Values from experiment

According to lab measurements, CsI (Pm-3m, CsCl structure, low-temperature limit, calorimetric, 0 K) has a Debye temperature of 128 K.

In the laboratory, Lu (value at 0 K, elastic) shows a Debye temperature of 185 K.

In the laboratory, TaC0.78 (Fm-3m, B1 (NaCl type), calorimetric) shows a Debye temperature of 418 K.

In the laboratory, Ir (Fm-3m, fcc) shows a Debye temperature of 316 K.

According to lab measurements, LaNiCu4 (polycrystal, Haucke compound, calorimetric) has a Debye temperature of 295 K.

In the laboratory, YBa2Cu3O7 (oxygen content 7-x, elastic) shows a Debye temperature of 437 K.

According to lab measurements, Bi (rhombohedral, from specific heat between θ/2 and θ, calorimetric) has a Debye temperature of 120 K.

In the laboratory, Fe (α, low-temperature limit, calorimetric, 0 K) shows a Debye temperature of 465 K.

According to lab measurements, Tl (low-temperature limit, calorimetric) has a Debye temperature of 78 K.

In the laboratory, ThO2 (polycrystal, theta_D, listed separately from overall characteristic temperature, diffraction) shows a Debye temperature of 245 K.

According to lab measurements, Ag (from specific heat between 1/2 and 3/4 of the Debye temperature, calorimetric) has a Debye temperature of 220 K.

According to lab measurements, Al (polycrystal, from room-temperature elastic constants, elastic, 298 K) has a Debye temperature of 399 K.